Reported measurements

formula	heat of fusion (lab-measured) [kJ/mol]
Al2O3 (approximate, at 2045 °C)	109
SiI4	20
Ba	7.1
UO2	75
K2SO4 (P-3m1, β, hexagonal)	34
Tl (cubic)	4.1
BiBr3	22
Sn	7.2